Measured properties

BeAl2O4 (olivine, Hill average from single-crystal constants, 298 K) | experimental | Poisson's ratio 0.23
WC (ceramic, typical value) | experimental | Poisson's ratio 0.21
ZrSiO4 (zircon, 298 K) | experimental | Poisson's ratio 0.25
HfC (ceramic) | experimental | Poisson's ratio 0.17
Ti (polycrystal, commercially pure 99.5% Ti, annealed, 298 K) | experimental | Poisson's ratio 0.34
Mg2Si | experimental | Poisson's ratio 0.18
Al2O3 (ceramic, 99.8% alumina, average of commercial grades) | experimental | Poisson's ratio 0.22
Al2O3 (ceramic, 99.5% Al2O3, 298 K) | experimental | Poisson's ratio 0.22